Measured properties

- Nb2O5 (β, monoclinic): unit cell (measured) a = 20.28 Å, b = 3.83 Å
- Bi2Mo2O9 (β, orthorhombic cell): unit cell (measured) a = 10.79 Å, b = 11.89 Å, c = 11.86 Å
- Al2S3 (α, hexagonal): unit cell (measured) a = 6.423 Å, c = 17.83 Å
- MnCr2S4 (Fd-3m, spinel): unit cell (measured) a = 10.11 Å
- LiErO2 (I41/amd, tetragonal, α-LiFeO2 type): unit cell (measured) a = 4.42 Å, c = 10.2 Å
- RbAlGe3O8 (high sanidine, 298 K): unit cell (measured) a = 9.13 Å, b = 13.57 Å, c = 7.465 Å
- Pu2PdGa8 (P4/mmm, Ho2CoGa8 type): unit cell (measured) a = 4.309 Å, c = 11.217 Å
- NbN: unit cell (measured) a = 4.388 Å
- NbN (fcc): unit cell (measured) a = 4.388 Å
- Ni(NH3)6(ClO4)2 (Fm-3m, K2PtCl6 type (J1_1)): unit cell (measured) a = 11.43 Å
- PtGa2 (I41/acd, tetragonal, silver-colored): unit cell (measured) a = 8.554 Å, c = 21.574 Å
- AgBiTe2 (LiFeO2 type): unit cell (measured) a = 6.155 Å
- PbMnO2(OH) (quenselite): unit cell (measured) a = 5.61 Å, b = 5.68 Å, c = 9.16 Å
- VO0.85 (Fm-3m, NaCl type): unit cell (measured) a = 4.024 Å
- Cd2SnO4 (Sr2PbO4 type): unit cell (measured) a = 5.564 Å, b = 9.888 Å, c = 3.193 Å
- Cd0.6Zn0.4S (film, hexagonal, nanocrystalline, about 2 nm crystallites, single broad peak, along c): unit cell (measured) c = 6.484 Å